Ni0.5Rh0.5 was studied experimentally, and its Seebeck coefficient equals 12.2 μV/K. As measured, Rb (Im-3m, bcc, 293.15 K) is found to have a Seebeck coefficient of -8.26 μV/K. Cd3(As0.7P0.3)2 (3e+18 carriers per cm³, n-type, zero magnetic field, 90 K) was studied experimentally, and its Seebeck coefficient equals -14.3 μV/K. Mg2Si0.3Sn0.7 (polycrystal, 1.7e+20 carriers per cm³, n-type, Sb-doped, Mg excess, 298 K) was studied experimentally, and its Seebeck coefficient equals -158 μV/K. As measured, CuV2S4 (Fd-3m, spinel, 298 K) is found to have a Seebeck coefficient of 5.2 μV/K. NbN0.80 was studied experimentally, and its Seebeck coefficient equals -4.7 μV/K. As measured, W (800 K) is found to have a Seebeck coefficient of 14.65 μV/K. Mo (273 K) was studied experimentally, and its Seebeck coefficient equals 5.9 μV/K. Ti (polycrystal, 400 K) was studied experimentally, and its Seebeck coefficient equals 7 μV/K. As measured, CoSb3 (1e+19 carriers per cm³, skutterudite, p-type, undoped, 298 K) is found to have a Seebeck coefficient of 108 μV/K. Pd was studied experimentally, and its Seebeck coefficient equals -8 μV/K. As measured, Zn (along c, 273 K) is found to have a Seebeck coefficient of 0.4 μV/K. Y (older Pb reference scale, along c, 150 K) was studied experimentally, and its Seebeck coefficient equals -4.5 μV/K. As measured, TiC0.91 (approximate value) is found to have a Seebeck coefficient of -4.5 μV/K. Mo2.5Ru0.5Sb7 (298 K) was studied experimentally, and its Seebeck coefficient equals 33 μV/K. As measured, Sb2Te3 (R-3m, film, 1.1e+19 carriers per cm³, rhombohedral, p-type, (00l)-oriented MBE film, about 200 nm) is found to have a Seebeck coefficient of 159.86 μV/K. Nd (polycrystal, 20 K) was studied experimentally, and its Seebeck coefficient equals -4.3 μV/K. As measured, Pd (273.1 K) is found to have a Seebeck coefficient of -9.54 μV/K. As measured, Si (film, p-type LPCVD polysilicon, B dopant density 1e19 cm-3, resistivity about 60 mohm cm, 300 K) is found to have a Seebeck coefficient of 380 μV/K. As measured, CuAgSe (polycrystal, β, tetragonal, hot-pressed nanoplatelets, n-type, 300 K) is found to have a Seebeck coefficient of -50 μV/K. As measured, PbSe (p-type, hole density similar to 4e19 per cm3, approximate, 300 K) is found to have a Seebeck coefficient of 60 μV/K. As measured, BaCuTeF (P4/nmm, film, 1e+20 carriers per cm³, p-type epitaxial film, 298 K) is found to have a Seebeck coefficient of 90 μV/K. As measured, GeTe (8e+20 carriers per cm³, cubic, p-type, carrier density at 300 K, 720 K) is found to have a Seebeck coefficient of 148 μV/K. As measured, Ru (1000 K) is found to have a Seebeck coefficient of -4.2 μV/K. InGaZn4O7 (amorphous, film, 1.2e+20 carriers per cm³, n-type, nominal target composition, film Zn content differs, 298 K) was studied experimentally, and its Seebeck coefficient equals -66 μV/K. As measured, Ni2Si is found to have a Seebeck coefficient of 8 μV/K. Bi2.15Sr1.85CuO6 (oxygen content 6+delta, 300 K) was studied experimentally, and its Seebeck coefficient equals -15 μV/K. Pb (300 K) was studied experimentally, and its Seebeck coefficient equals -1.05 μV/K. As measured, K (298 K) is found to have a Seebeck coefficient of -12.5 μV/K. CuGaO2 (film, 1.7e+18 carriers per cm³, delafossite, p-type, 298 K) was studied experimentally, and its Seebeck coefficient equals 560 μV/K. As measured, TiO (100 K) is found to have a Seebeck coefficient of -6 μV/K. NbC0.908 was studied experimentally, and its Seebeck coefficient equals -5.5 μV/K.